Experimental results

By experiment, one obtains for ZnSe a pressure slope of the gap of 72 meV/GPa.
Measurements on Si (Fd-3m, diamond, 300 K) yield a pressure slope of the gap of -14.1 meV/GPa.
Measurements on ZnTe (direct) yield a pressure slope of the gap of 83 meV/GPa.